In the laboratory, InSb (at 54600 nm, pure, reststrahlen maximum, 298 K) shows a reflectance of 83 %. According to lab measurements, Au (film, at 9000 nm, electrolytically deposited, normal incidence) has a reflectance of 98 %. According to lab measurements, SbAs (R-3m, at 640 nm, stibarsen, R1 of bireflectance pair, polished section) has a reflectance of 60 %. According to lab measurements, Co (at 10000 nm, polished, near-normal incidence) has a reflectance of 97 %.